According to lab measurements, TlBa2Ca2Cu3O9 (polycrystal, Tl-1223, silver-sheathed tape, before irradiation) has a superconducting temperature of 120 K.

According to lab measurements, SnMo6S8 (Chevrel) has a superconducting temperature of 14 K.

According to lab measurements, Tl2Sr2CaCu2O8 (approximate value) has a superconducting temperature of 44 K.

In the laboratory, BaPb0.75Bi0.25O3 (approximate) shows a superconducting temperature of 13 K.

In the laboratory, Nb0.67PbS3 (tetragonal) shows a superconducting temperature of 2 K.

According to lab measurements, (Cu0.5C0.5)2Ba3Ca4Cu5O15 (P4/mmm, highest Tc, approximate) has a superconducting temperature of 110 K.

According to lab measurements, Y2C3 (high-Tc phase, Tc depends on synthesis conditions) has a superconducting temperature of 18 K.

In the laboratory, Nb3Al (Pm-3n, polycrystal, A15, wire, double rapid heating and quenching) shows a superconducting temperature of 18 K.